Experiments find that NpAs2 (P4/nmm, sinusoidally modulated order, ferromagnetic below 18 K) has a Néel temperature of 54 K.
Experiments find that Ca2FeSbO6 has a Néel temperature of 31 K.
Experiments find that RbNiCl3 has a Néel temperature of 10 K.
Experiments find that CsNiCl3 (P63/mmc) has a Néel temperature of 4.4 K.